Measured properties

formula & method & formation enthalpy [kJ/mol] \\
\hline
CaSeO4(H2O)2 (powder, 298 K) & experiment & -1710 \\
SrCO3 (298 K) & experiment & -1220 \\
NiBr2 (298 K) & experiment & -227 \\
Sb6O13 (298 K) & experiment & -2810 \\
Sr3UO6 (from dissolution in 6.00 M HNO3, 298 K) & experiment & -3260 \\
SnO (romarchite) & experiment & -286 \\
Gd2(WO4)3 (298 K) & experiment & -4610 \\
Bi2O3 (298 K) & experiment & -578 \\